Table 7. Band gap of some solids
Material	$E_g$ (eV)
zirconium(IV) sulfide	1.68
thallium monosulfide (TlS)	0.9